By experiment, one obtains for Pd (Fm-3m, fcc, annealed, 298 K) a Young's modulus of 125 GPa. Measurements on Rh (Fm-3m, fcc) yield a Young's modulus of 373 GPa. By experiment, one obtains for Mo a Young's modulus of 329.5 GPa. Measurements on Sb yield a Young's modulus of 75.8 GPa. Measurements on ZrH1.9 (ε) yield a Young's modulus of 69 GPa. Measurements on Al2O3 (sapphire, fibre, along c) yield a Young's modulus of 470 GPa. By experiment, one obtains for SiC (approximate average value, 298 K) a Young's modulus of 470 GPa. Measurements on Al (along [100]) yield a Young's modulus of 62 GPa.